Yb (Im-3m, β (bcc), high-temperature phase, stable above 798 C) | experimental | density 6.5 g/cm³
GaCl3 | experimental | density 2.5 g/cm³
Rh2S5 | experimental | density 4.9 g/cm³
PbCO3 (cerussite, average for mineral) | experimental | density 6.6 g/cm³
Sc2O3 (bcc) | experimental | density 3.9 g/cm³
CeN (cubic, theoretical density) | experimental | density 8.1 g/cm³
AlSb (cubic, 298 K) | experimental | density 4.3 g/cm³
MgO (ceramic, specific gravity) | experimental | density 3.6 g/cm³
NH4Cl (solid, relative density) | experimental | density 1.5 g/cm³
Pm (P63/mmc, α, dhcp) | experimental | density 7.3 g/cm³
EuCl3 (P63/m, hexagonal) | experimental | density 4.4 g/cm³
Pt0.9505Au0.0495 | experimental | density 21 g/cm³
Co (hcp, 298 K) | experimental | density 8.8 g/cm³
LiClO4 (298 K) | experimental | density 2.4 g/cm³
Na3Pb2(SO4)3Cl (hexagonal, calculated from X-ray cell) | experimental | density 4.5 g/cm³
CeS (cubic, 298 K) | experimental | density 5.9 g/cm³
HfN (Fm-3m, NaCl type) | experimental | density 14 g/cm³
Ag3.2Hg2.4SiSe6 (cubic δ-phase) | experimental | density 7.1 g/cm³
Rb4Th(MoO4)4 (triclinic) | experimental | density 4.5 g/cm³
Zr (Im-3m, β, 1135 K) | experimental | density 6.4 g/cm³
KNa3Si4Al4O16 (P63, nepheline) | experimental | density 2.6 g/cm³
MnF3 (P-1, powder, triclinic, distorted rhombohedral) | experimental | density 3.7 g/cm³
SrCl2 (Fm-3m, fluorite, C1) | experimental | density 3.1 g/cm³
Al2O3 (R-3c, α, 300 K) | experimental | density 4 g/cm³